Experimental results

formula	thermal conductivity (measured) [W/(m K)]
Fe3O4 (magnetite, 298 K)	4.2
K2Ti6O13 (ceramic, 2.2% porosity, 800 K)	2.2
ZrNiSn (half-Heusler, 298 K)	11
Cd (along c, 300 K)	83
Si0.8Ge0.2 (B-doped, 298 K)	5
Ta2Be17 (hexagonal, 1033 K)	31
Mo2Ti2AlC3 (polycrystal, hot-pressed, 99% dense, 300 K)	6.8
Be (273 to 373 K)	167